Experimental results

Q: What refractive index has been measured for Ca4FeAl4(PO4)6(OH)4(H2O)12 (at 589 nm, kingsmountite, single value)?
A: 1.581.

Task: give the experimental result for BaB2O4 (β, typical value, in the basal plane).
Answer: refractive index 1.67

Task: give the experimental result for Al(PO3)3 (amorphous, at 546.06 nm, melt-quenched glass).
Answer: refractive index 1.531

Task: give the experimental result for NaH2AsO4(H2O)2 (at 589 nm, orthorhombic, greatest principal value).
Answer: refractive index 1.5265

Q: What refractive index has been measured for SiO2 (amorphous, at 1060 nm, fused quartz)?
A: 1.45.

Task: give the experimental result for C (Fd-3m, at 527 nm, diamond).
Answer: refractive index 2.427

Q: What refractive index has been measured for Zn5(OH)6(CO3)2 (at 589 nm, hydrozincite, middle principal value)?
A: 1.736.

Task: give the experimental result for Na2SiO3 (at 589 nm, orthorhombic, greatest principal value).
Answer: refractive index 1.528

Q: What refractive index has been measured for Ca10(PO4)6Cl2 (at 589 nm, apatite, along c)?
A: 1.664.

Task: give the experimental result for Ca4Mn6(AsO4)4(OH)8(H2O)18 (at 589 nm, wallkilldellite, hexagonal, in the basal plane).
Answer: refractive index 1.728

Q: What refractive index has been measured for NaAl3(PO4)2(OH)4 (at 589 nm, brazilianite, mean over polarisations)?
A: 1.61.

Task: give the experimental result for CuGaSe2 (at 780 nm, along c).
Answer: refractive index 3.0093